Measured properties

Ba | measured | bulk plasmon energy 7.1 eV
AgGaS2 (I-42d, 298 K) | measured | bulk plasmon energy 18 eV